For CsGaSnS4, the band gap is about 3.02 eV. Ti5S is a metal (E_g = 0 eV). The valence and conduction bands of Ag2PbSiS4 are separated by 1.87 eV. For NaSn0.5Fe0.5S2, the band gap is approximately 1.5 eV. Ba4Ge3S9Cl2 has a 2.91 eV band gap. CdIn2S4 (E_g = 2.28 eV) is a semiconductor.